Experimental results

Q: What optical gap has been measured for CdTe (film, cubic, as-deposited, electroplated at 85 C, Tauc plot)?
A: 1.5 eV.

Q: What optical gap has been measured for EuTe (film, grown on BaF2, optical transmittance)?
A: 2.3 eV.

Q: What optical gap has been measured for BiOCl (P4/nmm, powder, tetragonal, diffuse reflectance Tauc plot)?
A: 3.4 eV.

Q: What optical gap has been measured for CaF2?
A: 11.5 eV.

Task: give the experimental result for LaBr3 (doped with Ce (5%) and Hf; linear fit of absorption edge, optical absorption, 295 K).
Answer: optical gap 5.5 eV

Task: give the experimental result for Sn3O4 (microwave-hydrothermal flower-like microspheres).
Answer: optical gap 2.7 eV

Task: give the experimental result for ZnO (P63mc, film, wurtzite, direct, nanorod film on glass, UV-Vis transmittance Tauc plot).
Answer: optical gap 3.2 eV

Q: What optical gap has been measured for Zn0.7Be0.1Mg0.2O (film, wurtzite, pulsed laser deposited on sapphire, nominal composition, optical transmittance)?
A: 4.5 eV.

Q: What optical gap has been measured for ZnO (P63mc, film, wurtzite, sol-gel, solution 2, preheated 250 C, not annealed, optical transmittance)?
A: 3.3 eV.

Q: What optical gap has been measured for InSb (intrinsic absorption edge, 298 K)?
A: 0.2 eV.

Q: What optical gap has been measured for LiNbO3 (Gd and Mg co-doped, optical transmission edge)?
A: 3.6 eV.

Task: give the experimental result for CdS (film, cubic (zincblende), chemical bath deposited on glass, annealed in H2 at 250 C, optical transmission and reflection, 298 K).
Answer: optical gap 2.4 eV

Task: give the experimental result for Sr0.895La0.07TiO3 (Tauc plot assuming indirect gap, UV-Vis diffuse reflectance).
Answer: optical gap 3.1 eV

Q: What optical gap has been measured for GaTe (film, from photocurrent half-maximum wavelength, photoconductivity spectra)?
A: 1.4 eV.

Q: What optical gap has been measured for GaInO3 (film, β-gallia structure, tin-doped, approximate)?
A: 3.3 eV.

Q: What optical gap has been measured for Ba2TbBiO6 (powder, indirect transition assumed, diffuse reflectance)?
A: 0.9 eV.

Task: give the experimental result for AgBiS2 (reflectivity).
Answer: optical gap 0.9 eV

Task: give the experimental result for WO3 (E parallel to [001], optical absorption, along [001], 300 K).
Answer: optical gap 2.6 eV

Task: give the experimental result for Al2O3 (film, main absorption edge, anodized film).
Answer: optical gap 6.8 eV

Task: give the experimental result for Al0.35In0.65N (film, apparent gap, high residual carrier concentration, optical transmittance, 298 K).
Answer: optical gap 2.1 eV

Q: What optical gap has been measured for As40S30Se30 (amorphous)?
A: 2.0 eV.

Task: give the experimental result for TiO2 (I41/amd, film, anatase, annealed at 800 C).
Answer: optical gap 3.2 eV

Task: give the experimental result for GeH0.18 (amorphous, film, extrapolated gap, hydrogenated, sputtered at 410 K, optical absorption).
Answer: optical gap 1.1 eV

Task: give the experimental result for Zn0.97Cr0.02Co0.01O (film, direct, nominal doping 2% Cr, 1% Co, Tauc plot).
Answer: optical gap 3.2 eV

Q: What optical gap has been measured for CeOs4P12 (Im-3, filled skutterudite, optical)?
A: 0.3 eV.

Q: What optical gap has been measured for In0.39Ga0.61N (P63mc, film, wurtzite, linear absorption edge intercept, grown at 925 C, composition from XRD, optical absorption)?
A: 1.9 eV.

Q: What optical gap has been measured for YbFe2O4 (film, approximate, linear extrapolation of absorption edge, epitaxial film on YSZ, optical absorption)?
A: 0.1 eV.

Q: What optical gap has been measured for Si (indirect transition, Kumar plot)?
A: 1.1 eV.

Task: give the experimental result for BaTiO3 (amorphous, film, direct allowed, annealed at 373 K, 165 nm thick, predominantly amorphous, transmittance Tauc plot).
Answer: optical gap 3.9 eV

Task: give the experimental result for SnS2 (film, hexagonal).
Answer: optical gap 2.4 eV

Task: give the experimental result for ZnO (P63mc, film, wurtzite, sol-gel, solution 1, preheated 300 C, annealed 600 C, optical transmittance).
Answer: optical gap 3.3 eV

Task: give the experimental result for Ta2O5 (film, CVD, fine-grained, strong absorption onset, optical absorption).
Answer: optical gap 4.2 eV